Measured properties

compound, source, band gap [eV]
Cu4ZnGe2Se7 (monoclinic), lab-measured, 0.91
"Si (0 K value from Varshni fit, 0 K)", lab-measured, 1.17
"LiGaTe2 (I-42d, chalcopyrite, 298 K)", lab-measured, 2.41
LiI, lab-measured, 6.0
"CuInS2 (chalcopyrite, direct)", lab-measured, 1.5
"Hf3N4 (I-43d, cubic Th3P4 type, nearly direct; spectroscopy combined with theory, soft X-ray spectroscopy)", lab-measured, 1.8
BaSnO3 (approximate), lab-measured, 3.0
ZnS (298 K), lab-measured, 3.58
BaSnO3, lab-measured, 3.0
"GaSe (layered, direct, 300 K)", lab-measured, 2.05
LaMnO3 (perovskite), lab-measured, 1.8
"Tl3PS4 (from P K emission and absorption edges, error 0.3 eV, X-ray emission and absorption)", lab-measured, 2.2
"GaSb (magnetoabsorption, 1.5 K)", lab-measured, 0.81
"Bi2Se3 (approximate, n-type, ARPES)", lab-measured, 0.3
"GaP (F-43m, zincblende, indirect, X minimum, 300 K)", lab-measured, 2.26
KI, lab-measured, 6.0
SbI3, lab-measured, 2.3
"AgGaSe2 (I-42d, chalcopyrite)", lab-measured, 1.85
"Bi0.52Ba0.33Na0.15Fe0.52Ti0.33Nb0.15O3 (ceramic, approximate)", lab-measured, 2.95
K2BaSnS4 (trigonal), lab-measured, 3.09
"Ir3Si5 (P21/c, monoclinic, electrical measurements)", lab-measured, 1.2
MoO3 (direct), lab-measured, 2.9
"Ga0.51In0.49P (film, 3.8e+17 carriers per cm³, Si-doped n-type, sublattice largely disordered, MOCVD at 700 C)", lab-measured, 1.92
"GaSb (cubic, direct, fit extrapolated to 0 K, 0 K)", lab-measured, 0.81